Measured properties

| composition | mean surface energy [J/m²], experimental |
|---|---|
| SiO2 (1573 K) | 0.307 |
| Nb (bcc, 2523 K) | 2.1 |
| Al2O3 (in inert atmosphere, averaged over orientations, 2123 K) | 0.905 |
| Pt (crystal-vapor surface) | 3 |
| Pb (generally measured just below melting point) | 0.56 |
| Sn (solid-vapor, at the melting point) | 0.68 |
| Zr (P63/mmc, α (hcp)) | 1.9 |
| Au (reported as surface stress, near melting point, 1306 K) | 1.45 |
| Fe (Im-3m, bcc, 1748 K) | 1.93 |
| W (extrapolated to the melting point, 3680 K) | 2.65 |
| Cu (average over orientations, solid-vapour, 1273 K) | 1.65 |
| Fe | 2.17 |
| Fe (at elevated temperature) | 2 |
| MgO (powder, smoke particles) | 1.04 |
| Au (at high temperature, in vacuum or inert gas) | 1.35 |
| W (at melting point) | 2.65 |
| Al (polycrystal) | 1.169 |
| Co (β (HCP)) | 2.1 |
| Au (Fm-3m, fcc, 1223 to 1273 K) | 1.4 |
| Fe (γ, high temperature, printed temperature unit doubtful) | 2.15 |
| Al2O3 (ceramic) | 1.1 |
| Al2O3 (from equilibrium with liquid platinum) | 0.77 |
| Au (polycrystal, surface free energy, wire in He, 1290 to 1315 K) | 1.4 |
| Pt | 2.1 |
| Pb (in vacuum or argon, 582 K) | 0.56 |
| Pt (solid-vapor, at the melting point) | 2.28 |
| In (420 K) | 0.674 |
| Fe0.9935P0.0065 (δ, 1623 K) | 1.605 |
| Fe (Im-3m, α (bcc)) | 2.2 |
| Mo (2540 to 2680 K) | 2.63 |
| Nb (bcc, best value, extrapolated to 0 K, 0 K) | 2.57 |
| Au (at melting point, in vacuum) | 1.41 |